Reported measurements

Researchers measured Mg (at 589.3 nm, massive metal) and found that its reflectance is 93 %.

Researchers measured Os (at 625 nm, native osmium, natural mineral, mean over measurements, unpolarised, in air) and found that its reflectance is 61 %.

When Hf (at 563.5 nm, in the basal plane) is measured, the reflectance is 56 %.

Researchers measured CuS (at 546 nm, covellite, approximate, in air, minimum over crystal orientations) and found that its reflectance is 7 %.

When Ir (at 450 nm, specular) is measured, the reflectance is 64 %.

When SrSO4 (at 22000 nm, celestine, along c) is measured, the reflectance is 5.4 %.

When HgSb4S8 (C2/c, at 700 nm, livingstonite, R1, minimum for polarised light) is measured, the reflectance is 27 %.

When Fe (at 593 nm) is measured, the reflectance is 56 %.

When Sb (at 10000 nm) is measured, the reflectance is 72 %.

When Ag (film, at 650 nm, freshly evaporated) is measured, the reflectance is 99 %.

When PtAs2 (at 660 nm, sperrylite) is measured, the reflectance is 52 %.

Researchers measured Be (at 250 nm, polished, near-normal incidence) and found that its reflectance is 56 %.

When Cu9S8 (at 640 nm, yarrowite, R2, higher-reflectance polarisation) is measured, the reflectance is 23 %.

Researchers measured ZnS (P63mc, at 400 nm, wurtzite) and found that its reflectance is 19 %.

Researchers measured Ag3SbS3 (at 600 nm, pyrargyrite, maximum) and found that its reflectance is 31 %.

When Fe2O3 (at 589.3 nm, strongly anisotropic, lower of two values) is measured, the reflectance is 24 %.

Researchers measured RuAsS (at 480 nm, ruarsite, natural mineral, polished section) and found that its reflectance is 43 %.

When MnO(OH) (P21/c, at 546 nm, manganite, γ, minimum over polarisation) is measured, the reflectance is 17 %.

When NiS (millerite, green light, mean over orientations) is measured, the reflectance is 53 %.

Researchers measured CuTe (Pmmn, at 580 nm, vulcanite, R2, higher-reflectance polarisation) and found that its reflectance is 73 %.

When Fe2O3 (R-3c, haematite, polished section, visible light, along c) is measured, the reflectance is 26 %.

Researchers measured Cu4Fe5S8 (at 580 nm, haycockite, R1, polished section) and found that its reflectance is 37 %.

Researchers measured FeCO3 (at 22000 nm, siderite, natural crystal, in the basal plane) and found that its reflectance is 5.5 %.

Researchers measured K3Na(SO4)2 (at 22000 nm, in the basal plane) and found that its reflectance is 3.3 %.